Laboratory data

In the laboratory, Ga(CN)3 (cubic) shows a unit cell of a = 5.295 Å.

In the laboratory, (NH4)2NaScF6 (Fm-3m, cubic elpasolite) shows a unit cell of a = 8.599 Å.

In the laboratory, Sr(Fe0.5Re0.5)O3 (perovskite type, tetragonal) shows a unit cell of a = 7.86 Å, c = 7.89 Å.

In the laboratory, FeO(OH) (lepidocrocite (γ)) shows a unit cell of a = 3.88 Å, b = 12.54 Å, c = 3.07 Å.

In the laboratory, La1.061Fe4B4 (298 K) shows a unit cell of a = 7.2 Å.

According to lab measurements, Nb0.255Rh0.745 (Pm-3m, L1_2 (AuCu3 type)) has a unit cell of a = 3.857 Å.

According to lab measurements, La6B4N10 (monoclinic) has a unit cell of a = 9.719 Å, b = 14.794 Å, c = 7.623 Å.

According to lab measurements, CoSO4 (BaSO4 type) has a unit cell of c = 6.71 Å.